InAs (zincblende) | experimental | melting point 1220 K
Cu3DyS3 (P-3, trigonal) | experimental | melting point 1520 K
Al2O3 (corundum) | experimental | melting point 2310 K
NaF (Fm-3m, rocksalt) | experimental | melting point 1280 K
CuFeS2 | experimental | melting point 1150 K
HBr (cubic) | experimental | melting point 186 K
Cd3P2 | experimental | melting point 1010 K
IF5 | experimental | melting point 283 K
N2 (β, at 1 atm) | experimental | melting point 63 K
Mo | experimental | melting point 2890 K
BeCl2 (cristobalite type) | experimental | melting point 678 K
Ta (approximate) | experimental | melting point 3260 K
Al2O3 (corundum) | experimental | melting point 2340 K
Ta2O5 | experimental | melting point 2100 K
Ge (cubic) | experimental | melting point 1210 K
Eu2O3 | experimental | melting point 2600 K
Ga2K2P8O24 | experimental | melting point 1000 K
H3PO3 | experimental | melting point 346 K
ZrC0.85 (Fm-3m, NaCl type, congruent) | experimental | melting point 3700 K
PSF2Cl | experimental | melting point 118 K
TlNO3 | experimental | melting point 484 K
Li (Im-3m, bcc) | experimental | melting point 454 K
Cu (Fm-3m, fcc, 99.95% pure) | experimental | melting point 1360 K
CaZn | experimental | melting point 750 K
KOH (I) | experimental | melting point 677 K
PCl3 | experimental | melting point 180 K
Mo (uncertain) | experimental | melting point 2890 K
OsF6 (bcc) | experimental | melting point 306 K
CdSe | experimental | melting point 1530 K
CeIn3 | experimental | melting point 1490 K
SnS (I) | experimental | melting point 1150 K
FeI2 | experimental | melting point 860 K